Experimental results

Q: What heat capacity has been measured for SiO2 (amorphous, fused silica, 298 K)?
A: 45 J/(mol K).